Values from experiment

formula	density (lab-measured) [g/cm³]
KNdO2 (R-3m, α-NaFeO2 type)	5.2